Table 5. Forbidden gap of some solids
Material	Eg (eV)
MoO3	3.0
InMo3Se3	0